Values from experiment

When Ca2SiO4 is measured, the density is 3.3 g/cm³.
Researchers measured In (tetragonal (tI2), 298 K) and found that its density is 7.3 g/cm³.
Researchers measured RbCl (273 K) and found that its density is 2.8 g/cm³.
When Cu3(AsO4)2 (P21, lammerite, calculated from X-ray cell) is measured, the density is 5.3 g/cm³.